According to lab measurements, Ag2Hg3 (γ, cubic, calculated from cell; composition given as 56-57% Hg) has a density of 13.65 g/cm³.
According to lab measurements, Cu (99.999% pure, worked, 293 K) has a density of 8.958 g/cm³.
According to lab measurements, PbGe4O9 (otjisumeite, calculated from X-ray cell) has a density of 5.77 g/cm³.
According to lab measurements, Sr (Fm-3m, A1) has a density of 2.67 g/cm³.
According to lab measurements, Tl2CO3 (monoclinic, 298 K) has a density of 7.11 g/cm³.
According to lab measurements, MgFe1.98O4 (Fd-3m, spinel, theoretical full density) has a density of 4.523 g/cm³.
In the laboratory, Ba(UO2)2(PO4)2(H2O)10 (P4/nnc, uranocircite II, calculated from X-ray cell) shows a density of 3.46 g/cm³.
According to lab measurements, Ca(UO2)2(PO4)2(H2O)10 (autunite) has a density of 3.2 g/cm³.
According to lab measurements, EuEr2S4 (Pnma, CaFe2O4 type) has a density of 6.18 g/cm³.
According to lab measurements, Fe2SiO4 (olivine, 298 K) has a density of 4.397 g/cm³.
According to lab measurements, Cu (oxygen-free copper, commercial sheet) has a density of 8.9 g/cm³.
In the laboratory, Ag3SbS3 (pyrargyrite, mineral, listed as specific gravity) shows a density of 5.8 g/cm³.